Reported measurements

SiO2 (at 260 nm, quartz, in the basal plane) was studied experimentally, and its refractive index equals 1.6. Na2Mg3Fe2Si8O22(OH)2 (C2/m, at 589 nm, magnesioriebeckite, least principal value) was studied experimentally, and its refractive index equals 1.656.